Measurements on AlN (film, Al 2p, nitride component in oxidised AlN film, for Al) yield a core-level binding energy of 74.7 eV.
Measurements on Nd0.6Sr0.4CoO3 (2p1/2, Co4+ component, for Co) yield a core-level binding energy of 796 eV.
Measurements on ZnO (P63mc, film, wurtzite, O 1s, lattice oxygen component, C 1s reference at 284.6 eV, for O) yield a core-level binding energy of 530 eV.
By experiment, one obtains for W (3s1/2, for W) a core-level binding energy of 2820 eV.
Measurements on Al2Si2O5(OH)4 (kaolinite, 2p, for Al) yield a core-level binding energy of 74.68 eV.
Measurements on GaN (1s, average composition Ga0.95N, for N) yield a core-level binding energy of 397.5 eV.
By experiment, one obtains for SiO2 (amorphous, film, O 1s, thermal oxide layer on Si(100), for O) a core-level binding energy of 532.8 eV.
By experiment, one obtains for SrMn0.98Ni0.02O3 (P63/mmc, powder, hexagonal, 2p1/2, Mn4+ component, for Mn) a core-level binding energy of 655.7 eV.